Values from experiment

## W0.75Re0.25
Measured results
density: 19.7 g/cm³

## SiO2 (low tridymite)
Measured results
density: 2.26 g/cm³

## ZrH1.8
Measured results
density: 5.6 g/cm³

## CeNH4(SO4)2(H2O)4
Measured results
density: 2.52 g/cm³

## WC (hexagonal)
Measured results
density: 15.49 g/cm³

## CoP3
Measured results
density: 4.407 g/cm³

## KAl3Si3O10(OH)2 (muscovite, from specific gravity)
Measured results
density: 2.7 g/cm³

## NH4B5O7(OH)2(H2O) (P21/c, larderellite, calculated from X-ray cell)
Measured results
density: 1.89 g/cm³

## Mg (polycrystal, extruded powder compact, 0.12% porosity, 98.5% purity)
Measured results
density: 1.738 g/cm³

## Ge (bulk crystalline)
Measured results
density: 5.325 g/cm³

## TiO2 (Pbca, brookite)
Measured results
density: 4.12 g/cm³

## Ca3Fe2Si3O12 (demantoid garnet (andradite))
Measured results
density: 3.84 g/cm³

## BaAl2Si2O8 (celsian, specific gravity)
Measured results
density: 3.4 g/cm³

## Be3Al2Si6O18 (beryl)
Measured results
density: 2.66 g/cm³

## Al23O27N5 (ceramic, cubic ALON, 293 K)
Measured results
density: 3.69 g/cm³

## Pd80Si20 (amorphous)
Measured results
density: 10.25 g/cm³